formula	Young's modulus (lab-measured) [GPa]
MgAl2O4 (ceramic, spinel, nanocrystalline, grain size about 40 nm)	314